- Fe (α, bcc, for Fe, 294 K): hyperfine field (experimental) 33 T
- FeOOH (δ (feroxyhyte), first of two resolved sextets, for Fe, 80 K): hyperfine field (experimental) 52.5 T
- CoFe2O4 (Fd-3m, spinel, A site, approximate, for Fe, 300 K): hyperfine field (experimental) 50 T
- LaFeO3 (powder, perovskite, octahedral Fe3+ site; LaFeO3 component of a multiphase powder, for Fe, 78 K): hyperfine field (experimental) 56.2 T
- Lu2Fe14B (4c site, for Fe, 298 K): hyperfine field (experimental) 24.1 T
- La2Co14B (8j1 site, for Co, along c, 4.2 K): hyperfine field (experimental) 16.03 T
- Fe (Im-3m, film, bcc, bulk-like part of 6 nm layer on FeRh, initial state, 30 deg geometry, for Fe): hyperfine field (experimental) 33.3 T
- Fe0.861Mn0.139 (polycrystal, bcc, Fe with 2 or more Mn nearest neighbours, for Fe, 298 K): hyperfine field (experimental) 28.1 T